Values from experiment

(Ta2O5)0.85(TiO2)0.15 (film, 4f7/2, for Ta) by measurement -> core-level binding energy 26.2 eV
CsCl (2p3/2, for Cl) by measurement -> core-level binding energy 197.5 eV
VOPO4 (β, V(V) surface state, for V) by measurement -> core-level binding energy 518.5 eV
Pa (5d3/2, for Pa) by measurement -> core-level binding energy 94 eV
CaSO4 (2p3/2, for Ca) by measurement -> core-level binding energy 347.6 eV
Li2CO3 (Li 1s, for Li) by measurement -> core-level binding energy 56.5 eV
CeO2 (film, 1s, film on Si, near surface, for O) by measurement -> core-level binding energy 530.5 eV
CdS (powder, hexagonal, 3d3/2, for Cd) by measurement -> core-level binding energy 411.5 eV
Al2Si2O5(OH)4 (kaolinite, 1s, for O) by measurement -> core-level binding energy 531.5 eV
BiOCl0.5Br0.5 (powder, 4f5/2, nanosheets, for Bi) by measurement -> core-level binding energy 164.7 eV
V2O5 (powder, orthorhombic, 2p3/2, C 1s reference at 284.5 eV, annealed at 350 C, for V) by measurement -> core-level binding energy 517.6 eV
Th (5s1/2, for Th) by measurement -> core-level binding energy 290 eV
Ce (4d, for Ce) by measurement -> core-level binding energy 111 eV
Sr (3d5/2, for Sr) by measurement -> core-level binding energy 133.1 eV
Tc (3p1/2, for Tc) by measurement -> core-level binding energy 445 eV
Al (film, 2p, metallic Al0, for Al) by measurement -> core-level binding energy 72.4 eV